Reported measurements

[experimental] TiOF (P42/mnm, rutile): Curie-Weiss temperature = -77 K
[experimental] MnS (α, bulk value): Curie-Weiss temperature = -465 K